Experimental results

When SrS (Fm-3m, rock salt) is measured, the unit cell is a = 6.02 Å.

When WB4 (hexagonal) is measured, the unit cell is a = 5.19 Å, c = 6.33 Å.

Researchers measured Ti2SC (P63/mmc, powder, 298 K) and found that its unit cell is a = 3.21 Å, c = 11.21 Å.

Researchers measured NbN (Fm-3m, δ, NaCl type) and found that its unit cell is a = 4.39 Å.

When K0.77Cs5.23Ga2As4 (orthorhombic) is measured, the unit cell is a = 15.03 Å, b = 26.16 Å, c = 9.69 Å.

When Th0.015Nb0.06W0.94O3 (tetragonal) is measured, the unit cell is a = 5.29 Å, c = 3.82 Å.

When Cu6As4S9 (sinnerite) is measured, the unit cell is a = 9.06 Å, b = 9.83 Å, c = 9.08 Å.

Researchers measured Tl2SnSe3 (tetragonal) and found that its unit cell is a = 5.74 Å, c = 21.31 Å.

When KH2AsO4 (tetragonal, at the ferroelectric transition, 95 K) is measured, the unit cell is a = 7.6 Å, c = 7.1 Å.

Researchers measured UTl3 (Pm-3m, Cu3Au type) and found that its unit cell is a = 4.67 Å.

Researchers measured Pb3O4 and found that its unit cell is a = 8.79 Å, c = 6.55 Å.

Researchers measured Pb2Cs3(P4O12)(PO3)3 and found that its unit cell is a = 6.81 Å, b = 7.88 Å, c = 22.12 Å.

When MnO (Fm-3m, rock-salt, listed as Mn1-xO) is measured, the unit cell is a = 4.44 Å.

When Mn4Y6Si6O24(OH)2 (apatite, hydrothermally synthesized) is measured, the unit cell is a = 9.31 Å, c = 6.65 Å.

Researchers measured Zn2P4O12(H2O)8 and found that its unit cell is a = 8.61 Å, b = 7.14 Å, c = 7.11 Å.

When W3Nb14O44 (powder, tetragonal cell) is measured, the unit cell is a = 21.02 Å, c = 3.83 Å.

Researchers measured KTl (Fd-3m, NaTl type, metastable, at 1 bar after pressure release, mixed with orthorhombic phase) and found that its unit cell is a = 8.01 Å.

Researchers measured Pb (powder, fcc, 298 K) and found that its unit cell is a = 4.95 Å.

Researchers measured Co2(NH3)10(O2)(HSO4)3(SO4) (293 K) and found that its unit cell is a = 16.36 Å, b = 13.95 Å, c = 9.98 Å.

When NaNO3 (calcite type (NaNO3 structure), hexagonal cell, 548 K) is measured, the unit cell is a = 5.08 Å, c = 17.52 Å.

When SmCl3(H2O)6 (298 K) is measured, the unit cell is b = 6.61 Å.

When Cs (Im-3m, bcc, 100 K) is measured, the unit cell is a = 6.08 Å.

When Ac (cF4, 298 K) is measured, the unit cell is a = 5.31 Å.

Researchers measured Tb0.834Y0.166 (300 K) and found that its unit cell is a = 3.61 Å, c = 5.7 Å.

Researchers measured PbU4O13(H2O)5 (fourmarierite, natural mineral, water content uncertain) and found that its unit cell is a = 13.96 Å, b = 16.45 Å, c = 14.28 Å.

When RbZr2(PO4)3 (hexagonal axes) is measured, the unit cell is a = 8.66 Å, c = 24.38 Å.

Researchers measured H (Fm-3m, α, fcc, low-temperature solid) and found that its unit cell is a = 5.34 Å.

Researchers measured AgSbTe2 (298 K) and found that its unit cell is a = 6.08 Å.

Researchers measured Mn2.8Ga (I4/mmm, powder, Al3Ti type, 300 K) and found that its unit cell is a = 3.91 Å, c = 7.11 Å.

Researchers measured Ti0.51Fe0.49 (Pm-3m, B2 (CsCl type)) and found that its unit cell is a = 2.98 Å.

When Li0.3La0.567TiO3 (P4/nbm, powder, tetragonal perovskite, P4/nbm, slowly cooled sample, 298 K) is measured, the unit cell is a = 5.48 Å, c = 7.75 Å.

When AlO(OH) (γ) is measured, the unit cell is a = 3.7 Å, b = 12.24 Å, c = 2.85 Å.